[experimental] NbAs (3d, for As): core-level binding energy = 40.8 eV
[experimental] Ag (3d, for Ag): core-level binding energy = 374 eV
[experimental] SnO2 (3d3/2, C 1s read at 286.9 eV, for Sn): core-level binding energy = 495.1 eV
[experimental] UO2 (O 1s, for O): core-level binding energy = 530.7 eV
[experimental] Sm (4d, for Sm): core-level binding energy = 129 eV
[experimental] Si (2s, for Si): core-level binding energy = 149.7 eV
[experimental] LiF (2s, for F): core-level binding energy = 30.7 eV
[experimental] KI (3d5/2, for I): core-level binding energy = 620.1 eV
[experimental] FeS (P4/nmm, powder, mackinawite, 2p1/2, for S): core-level binding energy = 163.02 eV
[experimental] PtBi (hexagonal, 4f7/2, equilibrated at open circuit, 90 deg takeoff, for Bi): core-level binding energy = 157.4 eV
[experimental] KCl (2p3/2, C 1s = 285.0 eV reference, for K): core-level binding energy = 293 eV
[experimental] Sn (4d3/2, for Sn): core-level binding energy = 24.8 eV
[experimental] K2O (K 2p3/2, for K): core-level binding energy = 294.9 eV
[experimental] TiN (1s, for N): core-level binding energy = 396.8 eV
[experimental] Cu (2p3/2, Fermi level reference, for Cu): core-level binding energy = 932.66 eV
[experimental] NaPdF4 (3d3/2, for Pd): core-level binding energy = 343.7 eV
[experimental] CsBr (4s1/2, for Br): core-level binding energy = 14.1 eV
[experimental] Si3N4 (Si 2p, for Si): core-level binding energy = 101.9 eV
[experimental] U (4d5/2, for U): core-level binding energy = 736 eV
[experimental] Bi2WO6 (powder, orthorhombic, 4f5/2, for Bi): core-level binding energy = 164.4 eV
[experimental] LaCoO3 (powder, perovskite, Co 2p, before hydrogen reduction, for Co, 573 K): core-level binding energy = 780.6 eV
[experimental] FeO (3p, for Fe): core-level binding energy = 54.9 eV
[experimental] Co3O4 (Fd-3m, powder, spinel, 2p3/2, for Co): core-level binding energy = 779.6 eV
[experimental] GaAs (3d, for Ga): core-level binding energy = 19.3 eV